Nb (purity at least 99.9%, 70 K) was studied experimentally, and its thermal conductivity equals 0.61 W/(cm K).
As measured, Pd (fcc, 273 K) is found to have a thermal conductivity of 0.716 W/(cm K).
Mn15Si26 (973 K) was studied experimentally, and its thermal conductivity equals 0.042 W/(cm K).
As measured, Si (diamond) is found to have a thermal conductivity of 1.56 W/(cm K).
As measured, CsBr (228 K) is found to have a thermal conductivity of 0.0118 W/(cm K).
Sn was studied experimentally, and its thermal conductivity equals 0.625 W/(cm K).
As measured, Nb (at least 99.9% pure, 2200 K) is found to have a thermal conductivity of 0.815 W/(cm K).
Pt (at least 99.9% pure, 6 K) was studied experimentally, and its thermal conductivity equals 11.8 W/(cm K).